Measured properties

[lab-measured] BaTa2O6 (ionic motion in channels): activation energy of ionic conduction = 18 kcal/mol
[lab-measured] Zr0.854Nd0.292O2.146 (ceramic, in O2, for O, 973 to 1673 K): activation energy of ionic conduction = 25 kcal/mol
[lab-measured] Zr0.854Nd0.292O2.146 (ceramic, in Ar, for O, 973 to 1673 K): activation energy of ionic conduction = 26 kcal/mol
[lab-measured] AgI (α, for Ag): activation energy of ionic conduction = 1.5 kcal/mol
[lab-measured] NaAl11O17 (P63/mmc, beta alumina, for Na, 123 to 1093 K): activation energy of ionic conduction = 3.7 kcal/mol
[lab-measured] Zr0.9Nd0.2O2.1 (ceramic, for O, 873 to 1423 K): activation energy of ionic conduction = 24 kcal/mol
[lab-measured] Cu2HgI4 (for Cu): activation energy of ionic conduction = 9 kcal/mol
[lab-measured] SiO2 (amorphous, fused silica, synthetic fused silica with about 4e-7 % Na impurity, for Na): activation energy of ionic conduction = 34 kcal/mol
[lab-measured] NH4Cl (solid, Cd-doped, for H, 273 to 385 K): activation energy of ionic conduction = 17 kcal/mol
[lab-measured] KAg4I5 (α, approximate, above the α transition, for Ag): activation energy of ionic conduction = 3 kcal/mol